In the laboratory, Sn (473 K) shows a thermal conductivity of 60.7 W/(m K).
According to lab measurements, SiO2 (quartz, in the basal plane, 300 K) has a thermal conductivity of 6.23 W/(m K).
In the laboratory, CdSb (298 K) shows a thermal conductivity of 1 W/(m K).
In the laboratory, Cu (99.98% pure, annealed, 200 K) shows a thermal conductivity of 430 W/(m K).
According to lab measurements, Al2O3 (ceramic, 99.5% alumina, 3.89 g/cm3, 293 K) has a thermal conductivity of 35.6 W/(m K).
According to lab measurements, TiN (Fm-3m, rocksalt) has a thermal conductivity of 24 W/(m K).
According to lab measurements, NH4Al(SO4)2(H2O)12 has a thermal conductivity of 0.55 W/(m K).
According to lab measurements, Ru (along c, 1200 K) has a thermal conductivity of 101 W/(m K).